Values from experiment

As measured, C0.56H0.42 (amorphous, film, hydrogenated amorphous carbon, PECVD at 400 C, low ion energy; composition in atomic fractions, 2% unassigned) is found to have a density of 1.23 g/cm³.
SrZrO3 (cubic perovskite) was studied experimentally, and its density equals 5.48 g/cm³.